Li2CdSnSe4 is a semiconductor with a gap of 2.2 eV.

The accepted value for the gap of Pb2V2Se2O11 is 2.39 eV.